compound & method & formation enthalpy [kcal/mol] \\
\hline
CdSb (orthorhombic, 298 K) & experiment & -3.19 \\
MnSO4(H2O) (298 K) & experiment & -329.2 \\